Laboratory data

formula, source, melting point [°C]
Ru (close-packed hexagonal), experimental, 2310
SbI3 (rhombohedral), experimental, 171
Bi (trigonal), experimental, 271
Pd3Si (congruent), experimental, 1070